Laboratory data

[lab-measured] CuGaO2 (film, direct-allowed plot, sol-gel film with some CuGa2O4 phase, Tauc plot): optical gap = 3.6 eV
[lab-measured] Sr0.895La0.07TiO3 (direct-gap Tauc analysis, gap type unknown, Tauc plot): optical gap = 3.41 eV
[lab-measured] TiO2 (polycrystal, undoped, annealed in air, diffuse reflectance): optical gap = 3.0 eV
[lab-measured] Zn0.6Mg0.4O (P63mc, film, wurtzite, direct-gap plot, excitonic edge, barrier layer, optical transmittance, 298 K): optical gap = 4.35 eV